Values from experiment

compound	unit cell (experimental)
Na0.6Ca0.4Al1.4Si2.6O8 (plagioclase, triclinic, synthesized 30 C below solidus)	a = 8.16 Å, b = 12.87 Å, c = 7.1 Å
PrCu2Sn2 (P4/nmm, CaBe2Ge2 type)	a = 4.43 Å, c = 10.47 Å
C (cubic (diamond))	a = 3.57 Å
VFeSi (hexagonal)	a = 6.21 Å, c = 6.74 Å
ZrSi (FeB type)	b = 3.77 Å, c = 5.29 Å
CsPbI3 (orthorhombic perovskite)	b = 8.62 Å
Cr(HP2O7)(NH3)4(H2O)2	a = 7.49 Å, b = 13.84 Å, c = 11.55 Å
Eu2AlO3N (I4/mmm)	a = 3.68 Å, c = 12.38 Å
Mg24Er5 (I-43m, αMn type)	a = 11.22 Å
Sn10Sb2FeSe19 (triclinic pseudo-hexagonal layer subcell of misfit structure)	a = 3.83 Å, b = 6.58 Å, c = 12.15 Å
C6.6CdCl2 (stage 1 graphite intercalation compound, c-axis identity period (layer repeat))	c = 9.63 Å
ClF2SbF6 (triclinic)	a = 5.6 Å, b = 10.55 Å, c = 5.3 Å